Laboratory data

- Ni (1333 K): mean surface energy (experimental) 2.28 J/m²